Measured properties

- KBr (cF8): unit cell (experimental) a = 6.59 Å
- MnCoSi (TiNiSi type, 298 K): unit cell (experimental) a = 5.88 Å, b = 3.69 Å, c = 6.87 Å
- Rb4O6 (I-43d, powder, 300 K): unit cell (experimental) a = 9.32 Å
- Pu2C3 (I-43d, cubic I-43d, in equilibrium with carbon): unit cell (experimental) a = 8.13 Å